Reported measurements

[measured] GaAs (n-type, highest reported value, with Mo, 300 K): Schottky barrier for electrons = 1 eV
[measured] GaAs ((100) face, 1e+17 carriers per cm³, Ti/Pt/Au contact annealed at 400 C, ideality factor 1.2, with Ti): Schottky barrier for electrons = 0.72 eV
[measured] InSb (vacuum-cleaved and chemically prepared surfaces, with Au, 77 K): Schottky barrier for electrons = 0.17 eV
[measured] GaAs ((100) face, n-type, clean surface, with Au): Schottky barrier for electrons = 0.89 eV
[measured] GaAs ((100) face, sputtered and/or annealed clean surface, with Mo): Schottky barrier for electrons = 0.8 eV
[measured] GaAs (n-type, with Mn): Schottky barrier for electrons = 0.89 eV
[measured] Ge (n-type, ideality factor 1.51, with Au, 298 K): Schottky barrier for electrons = 0.63 eV
[measured] GaN (film, with Ni): Schottky barrier for electrons = 0.95 eV
[measured] GaN (Sn-doped In2O3 (ITO) contact, deposited without oxygen flow, ideality factor 2.10, with In2O3, 298 K): Schottky barrier for electrons = 0.63 eV
[measured] Si (chemically prepared surface, with W, 300 K): Schottky barrier for electrons = 0.67 eV
[measured] Si ((111) face, type-B epitaxial interface, thick (700-1000 A) silicide, flat-band, with NiSi2): Schottky barrier for electrons = 0.78 eV
[measured] GaAs ((100) face, n-type, clean surface, with Sb): Schottky barrier for electrons = 0.73 eV
[measured] Si (n-type, contact annealed at 650 C, with Al): Schottky barrier for electrons = 0.81 eV
[measured] SiC ((0001) face, 4H, epitaxial monolayer graphene contact, mean of several diodes, with C): Schottky barrier for electrons = 0.49 eV
[measured] Si (n-type Si, depends strongly on heat treatment, with Pd2Si): Schottky barrier for electrons = 0.71 eV
[measured] GaAs ((100) face, n-type, Si-doped, etched, unirradiated reference diode, with Au): Schottky barrier for electrons = 0.95 eV
[measured] SiO2 (metal Fermi level to SiO2 conduction band edge, MOS structure, with Ni): Schottky barrier for electrons = 3.6 eV
[measured] GaAs (n-type, before PtAs2 formation, with Pt, 298 K): Schottky barrier for electrons = 0.84 eV
[measured] GaAs (n-type FET gate junction, barrier taken as V_B/n in fit with ideality factor n, with Al, 228 K): Schottky barrier for electrons = 0.81 eV
[measured] GaN (film, with Ti): Schottky barrier for electrons = 0.58 eV
[measured] Si ((111) face, n-type, chemically prepared surface with residual oxide, after aging, with Cu): Schottky barrier for electrons = 0.69 eV
[measured] Si ((111) face, zero-bias barrier, vacuum-cleaved surface, with Pt): Schottky barrier for electrons = 0.71 eV
[measured] Ge ((100) face, n-type, no interlayer, with NiGe): Schottky barrier for electrons = 0.54 eV
[measured] ZnSe (n-type, highest reported value, with Sb, 300 K): Schottky barrier for electrons = 1.3 eV